Values from experiment

compound	unit cell (lab-measured)
Ba10(PO4)6CO3 (P63/m, apatite)	a = 10.2 Å, c = 7.65 Å
Ta4N (orthorhombic)	a = 5.16 Å, b = 3.11 Å
CaTiSiO5 (sphene, monoclinic)	a = 7.07 Å, b = 8.72 Å, c = 6.56 Å
SrThO3 (perovskite, distorted perovskite, multiple cell)	a = 8.84 Å, b = 8.84 Å, c = 8.84 Å
CaB6 (Pm-3m, CaB6 type)	a = 4.153 Å
Cu2NiSn3S8 (cubic)	a = 10.276 Å
Sr3MgNb2O9 (ceramic, perovskite)	a = 5.638 Å, c = 6.92 Å
TiO2 (TiO2-II, α-PbO2 type)	a = 4.52 Å, b = 5.49 Å, c = 4.94 Å
FeTiH	c = 4.37 Å
NiMnO3 (R-3, ilmenite, 298 K)	c = 13.601 Å
Ce2(SO4)3(H2O)9 (P63/m, hexagonal)	c = 8.02 Å
Na2RbC60 (polycrystal)	a = 14.028 Å
Kr (cubic, 89 K)	a = 5.706 Å
V3Si	a = 4.722 Å
GaSe (P63/mmc, β)	a = 3.75 Å
RbCl (Fm-3m, NaCl type)	a = 6.53 Å
LiAlSi2O6 (P43212, β-spodumene)	a = 7.541 Å, c = 9.156 Å
NdFe5.72Co4.28SiC0.5 (I41/amd, BaCd11 type)	a = 10.001 Å, c = 6.487 Å
Nb0.504N0.496 (Fm-3m, film, B1 (NaCl type))	a = 4.395 Å
K2Y4Sn2S11 (tetragonal, 115 K)	a = 8.587 Å, c = 27.892 Å
Na7Rb(CoO3)2	a = 10.847 Å, b = 4.376 Å, c = 10.72 Å
USb2 (P4/nmm, Cu2Sb type)	a = 4.272 Å, c = 8.741 Å
Pa (alpha, body-centred tetragonal)	a = 3.931 Å, c = 3.236 Å
BaYb0.5Nb0.5O3 (Fm-3m, (NH4)3FeF6 type)	a = 8.374 Å
ErRh4B4 (I41/acd, LuRu4B4 type)	a = 7.461 Å, c = 14.804 Å
Na2CO3 (α, Na2SO4(I) type, high-temperature hexagonal phase)	a = 5.22 Å, c = 6.75 Å
NbCo2 (Fd-3m, MgCu2 type)	a = 6.755 Å
HgGa2S4	a = 5.506 Å, c = 10.299 Å
Nd3Se4 (I-43d, Th3P4 type)	a = 8.879 Å
YAlO3 (GdFeO3 type, Pbnm setting)	a = 5.18 Å, b = 5.31 Å, c = 7.35 Å
FeSbS (gudmundite)	a = 10 Å, b = 5.95 Å, c = 6.73 Å
LiCdP (F-43m, MgAgAs type)	a = 6.096 Å